Values from experiment

formula & method & magnetic order \\
\hline
Fe0.65Mn0.35 (γ, random alloy) & experiment & antiferromagnetic \\
DyFeO3 (orthoferrite, Dy sublattice, below about 4.5 K) & experiment & antiferromagnetic \\